- W (mean over 0 to 100 C, 273 to 373 K): heat capacity (experimental) 24.6 J/(mol K)
- Sn (Fd-3m, α (gray tin), 283 K): heat capacity (experimental) 24.3 J/(mol K)
- KBr (291 K): heat capacity (experimental) 49.8 J/(mol K)
- Se (mean value, about room temperature to 100 C): heat capacity (experimental) 25.1 J/(mol K)
- NbC0.93 (Fm-3m, B1, disordered carbon vacancies, 300 K): heat capacity (experimental) 35.78 J/(mol K)
- C (polycrystal, diamond, 323 K): heat capacity (experimental) 7.1 J/(mol K)
- As2O3 (298 K): heat capacity (experimental) 97 J/(mol K)
- Sn (β, 293 K): heat capacity (experimental) 26.83 J/(mol K)
- Se (298 K): heat capacity (experimental) 25.363 J/(mol K)
- Tm (P63/mmc, hcp, 298 K): heat capacity (experimental) 27 J/(mol K)
- W (bcc, 273 to 373 K): heat capacity (experimental) 26.2 J/(mol K)
- MnB2 (P6/mmm, hexagonal, 298.15 K): heat capacity (experimental) 53.6 J/(mol K)
- ZnO (300 K): heat capacity (experimental) 40.38 J/(mol K)
- Ni (mean over range, 288 to 373 K): heat capacity (experimental) 26 J/(mol K)
- Ga (300 K): heat capacity (experimental) 26.7 J/(mol K)
- Ir (fcc, 298 K): heat capacity (experimental) 25.6 J/(mol K)